| composition | linear thermal expansion coefficient [10⁻⁶/K], experimental |
|---|---|
| Th0.8U0.2O2 (mean up to 1073 K) | 8 |
| La0.18Y1.82O3 (mean from 273 K, 273 to 300 K) | 6.5 |
| Mg (mean linear, 273 to 373 K) | 27.3 |
| Ge (Fd-3m, diamond cubic, 100 K) | 2.3 |